Be (273 K) by measurement -> thermal conductivity 184 W/(m K)